Reported measurements

According to lab measurements, P (white, 298 K) has a heat capacity of 23.22 J/(mol K).
According to lab measurements, Rh (273 K) has a heat capacity of 26 J/(mol K).
According to lab measurements, CeN (298 K) has a heat capacity of 40.4 J/(mol K).
According to lab measurements, CaF2 (fluorite, 295 K) has a heat capacity of 70.2 J/(mol K).
According to lab measurements, Ca2Mg5Si8O22(OH)2 (C2/m, tremolite, 298 K) has a heat capacity of 655.44 J/(mol K).
In the laboratory, In (tetragonal) shows a heat capacity of 27.6 J/(mol K).
According to lab measurements, ErCl3 (298 K) has a heat capacity of 100 J/(mol K).
In the laboratory, SiO2 (amorphous, fused silica, 323 K) shows a heat capacity of 46.5 J/(mol K).
In the laboratory, Al2O3 (ceramic, pressureless sintered) shows a heat capacity of 81 J/(mol K).
According to lab measurements, Sc (298 K) has a heat capacity of 25.02 J/(mol K).
According to lab measurements, Ag (fcc, 298.15 K) has a heat capacity of 25.41 J/(mol K).
In the laboratory, SiC (ordinary temperatures, 298 K) shows a heat capacity of 28.6 J/(mol K).
In the laboratory, H2O (ice, 273 K) shows a heat capacity of 38.01 J/(mol K).
According to lab measurements, Te (288 to 373 K) has a heat capacity of 25 J/(mol K).
According to lab measurements, MnBr2 (P-3m1, C6, 298.15 K) has a heat capacity of 75.3 J/(mol K).
According to lab measurements, Ce (β, 298 K) has a heat capacity of 26.98 J/(mol K).
In the laboratory, Hf (298.15 K) shows a heat capacity of 25.52 J/(mol K).
In the laboratory, Au (293 K) shows a heat capacity of 26.4 J/(mol K).
According to lab measurements, Sb2O4 (298 K) has a heat capacity of 115 J/(mol K).
According to lab measurements, TeBr4 (298.15 K) has a heat capacity of 129.6 J/(mol K).
According to lab measurements, Pr has a heat capacity of 28.5 J/(mol K).
According to lab measurements, Ag2Al (298 K) has a heat capacity of 75.3 J/(mol K).
In the laboratory, KCl (287.3 K) shows a heat capacity of 51.62 J/(mol K).
According to lab measurements, WC (P-6m2, 298 K) has a heat capacity of 35.4 J/(mol K).
According to lab measurements, La (mean over 0-100 C, 273 to 373 K) has a heat capacity of 27.8 J/(mol K).
According to lab measurements, Co has a heat capacity of 24.43 J/(mol K).
In the laboratory, TiN (298 K) shows a heat capacity of 39 J/(mol K).
In the laboratory, Cu3AsS4 (enargite, 298.15 K) shows a heat capacity of 190.4 J/(mol K).
In the laboratory, Ni (293 K) shows a heat capacity of 25.5 J/(mol K).
In the laboratory, Th (298.15 K) shows a heat capacity of 27.35 J/(mol K).
In the laboratory, U (α, 293 K) shows a heat capacity of 26.92 J/(mol K).
According to lab measurements, P (yellow phosphorus, 298 K) has a heat capacity of 23.84 J/(mol K).